Mo (Im-3m, A2, 477 K) by measurement -> thermal conductivity 125 W/(m K)
Mo (1273 K) by measurement -> thermal conductivity 99 W/(m K)